Experimental results

composition & method & density [g/cm³] \\
\hline
FeS2 (Pa-3, pyrite, given as specific gravity) & experiment & 5.01 \\
Sn (β, tetragonal, 293 K) & experiment & 7.2984 \\